Reported measurements

Lu (9R, to dhcp) | experimental | transition pressure 35 GPa
Pu (mP16-Pu, to oP4 structure, 298 K) | experimental | transition pressure 37 GPa